Reported measurements

| compound | unit cell, lab-measured |
|---|---|
| Sn (Fd-3m, α, gray, diamond cubic, phase stable below 13.2 C) | a = 6.47 Å |